Cu2HgI4 (γ, to δ phase, 298 K) | experimental | transition pressure 36 kbar
NiSO4 (VIII, to NiSO4 IX, read from phase diagram, 623 K) | experimental | transition pressure 130 kbar
RbCl (Fm-3m, B1 (NaCl), to B2 (CsCl) structure) | experimental | transition pressure 5.2 kbar
HgTe (F-43m, zincblende, to hexagonal cinnabar structure, approximate) | experimental | transition pressure 13 kbar